Experimental results

Si3N4 (ceramic, pressureless-sintered reference ceramic, 298 K) by measurement -> thermal conductivity 43.3 W/(m K)
LaCrO3 (1273 K) by measurement -> thermal conductivity 4 W/(m K)